Measured properties

formula, source, defect level above the valence band [eV]
"Ge (sensitizing center, hole ionization energy, for Mn)", lab-measured, 0.3
"Si (donor, for Au)", lab-measured, 0.35
"GaN (P63mc, wurtzite, acceptor, N site, for Si)", lab-measured, 0.19
"Ge (acceptor, substitutional, -/2-, for Cu)", lab-measured, 0.32
"Si (irradiated Al-doped, tentative interstitial dopant assignment, for Al interstitial)", lab-measured, 0.395
"Si (acceptor, substitutional, for Ga)", lab-measured, 0.071
"Si (iron-related level, not the FeB pair; ion-implanted; approximate, for Fe)", lab-measured, 0.4
"Si (deep level of the centre with the 0.943 eV luminescence line, for Cu* (copper-related defect))", lab-measured, 0.17